Laboratory data

[measured] Si (near-intrinsic impurity level, 500 K): electron mobility = 440 cm²/(V s)
[measured] Bi2S3 (polycrystal, 4.8e+19 carriers per cm³, n-type, doped with 1.5 mol% PbBr2, contains nanoprecipitates, Hall, 298 K): electron mobility = 14.6 cm²/(V s)
[measured] C (monolayer, graphene, epitaxial on V-doped 6H-SiC(0001), sheet density 8e12 cm-2, approximate, Hall, 298 K): electron mobility = 1000 cm²/(V s)
[measured] CeO2: electron mobility = 0.01 cm²/(V s)